OsS2 exhibits a band gap of around 2.0 eV.

What is the band gap of TaSSe? It has none, as it is a metal.